Laboratory data

Measurements on ZnSnAs2 yield a melting point of 1050 K.

By experiment, one obtains for NaI (Fm-3m, rocksalt) a melting point of 935 K.

Measurements on Rb yield a melting point of 312.7 K.

Measurements on PuC (cubic, incongruent (peritectic)) yield a melting point of 1927 K.

By experiment, one obtains for Ne (Fm-3m, fcc) a melting point of 25 K.

By experiment, one obtains for FeS a melting point of 1466 K.

By experiment, one obtains for K2CO3 (I) a melting point of 1169 K.

Measurements on KCN yield a melting point of 907.15 K.

By experiment, one obtains for Ni3Al (Pm-3m, L12) a melting point of 1660 K.

Measurements on Al (commercial purity (1100)) yield a melting point of 933 K.

Measurements on Tm2O3 yield a melting point of 2619 K.

By experiment, one obtains for SO3 a melting point of 290.1 K.